For LaCrO₃, Eg = 3.21 eV.

ZnTiO₃ is a wide-gap material. Its band gap is 3.1 eV.